Laboratory data

According to lab measurements, SiC (F-43m, film, 3C, as-grown 12.8 um epilayer on Si (001), biaxially strained, approximate, 298 K) has a zone-centre LO phonon of 972 cm⁻¹.
In the laboratory, Si (Fd-3m, diamond, 300 K) shows a zone-centre LO phonon of 519 cm⁻¹.
In the laboratory, BP (F-43m, zincblende) shows a zone-centre LO phonon of 829 cm⁻¹.
In the laboratory, ZnTe (20 K) shows a zone-centre LO phonon of 210 cm⁻¹.
According to lab measurements, CdSe (hexagonal, E1, in the basal plane, 300 K) has a zone-centre LO phonon of 212 cm⁻¹.
According to lab measurements, Al0.2Ga0.8N (film, E1, strained on GaN, in the basal plane) has a zone-centre LO phonon of 787.6 cm⁻¹.
In the laboratory, Ge (Fd-3m, diamond, 298 K) shows a zone-centre LO phonon of 301 cm⁻¹.
According to lab measurements, In0.53Ga0.47As (film, zincblende, GaAs-like mode, approximate, film on InP, 300 K) has a zone-centre LO phonon of 270 cm⁻¹.
According to lab measurements, RbBr has a zone-centre LO phonon of 129 cm⁻¹.
In the laboratory, ZnO (P63mc, wurtzite, E1) shows a zone-centre LO phonon of 580 cm⁻¹.
According to lab measurements, CsBr has a zone-centre LO phonon of 114 cm⁻¹.
According to lab measurements, CdS (P63mc, wurtzite, E1) has a zone-centre LO phonon of 307 cm⁻¹.
In the laboratory, ZnS (P63mc, wurtzite, E1) shows a zone-centre LO phonon of 350 cm⁻¹.
In the laboratory, KCl shows a zone-centre LO phonon of 214 cm⁻¹.
In the laboratory, PbTe (temperature not stated; quoted for analysis of 6 K experiments) shows a zone-centre LO phonon of 114 cm⁻¹.
According to lab measurements, Ge has a zone-centre LO phonon of 302 cm⁻¹.
In the laboratory, GaP shows a zone-centre LO phonon of 401.9 cm⁻¹.
In the laboratory, GaN (P63mc, wurtzite, A1, along c, 298 K) shows a zone-centre LO phonon of 744 cm⁻¹.
According to lab measurements, CsBr (Pm-3m) has a zone-centre LO phonon of 112 cm⁻¹.
In the laboratory, ZnSe (ZnS structure) shows a zone-centre LO phonon of 246 cm⁻¹.
According to lab measurements, GaSb (film, epitaxial film on GaAs, 80 K) has a zone-centre LO phonon of 238 cm⁻¹.
According to lab measurements, SiC (F-43m, film, zincblende) has a zone-centre LO phonon of 973 cm⁻¹.
According to lab measurements, ZnTe (film, 4.5 K) has a zone-centre LO phonon of 204 cm⁻¹.
In the laboratory, LiF shows a zone-centre LO phonon of 659 cm⁻¹.
According to lab measurements, In0.38Ga0.62As (F-43m, film, zincblende, InAs-type mode, 298 K) has a zone-centre LO phonon of 233 cm⁻¹.
According to lab measurements, NaCl (cubic) has a zone-centre LO phonon of 264 cm⁻¹.
In the laboratory, AlSb (F-43m, zincblende, 300 K) shows a zone-centre LO phonon of 339.6 cm⁻¹.
According to lab measurements, Hg0.8Cd0.2Te (F-43m, zincblende, HgTe-like mode, p-type, 77 K) has a zone-centre LO phonon of 140 cm⁻¹.
In the laboratory, NaBr (derived from TO frequency and measured dielectric constants) shows a zone-centre LO phonon of 207 cm⁻¹.
In the laboratory, MgO (Fm-3m, NaCl type) shows a zone-centre LO phonon of 718 cm⁻¹.
In the laboratory, CuCl (γ) shows a zone-centre LO phonon of 202 cm⁻¹.
According to lab measurements, GaP (film, N-doped epitaxial sample, from shift of NN3 line, 5 K) has a zone-centre LO phonon of 405 cm⁻¹.